formula, source, melting point [°C]
Rb2HfF6 (incongruent), measured, 608
LiRbBeF4 (congruent), measured, 560
Te, measured, 449.7
Pt3Nb, measured, 2040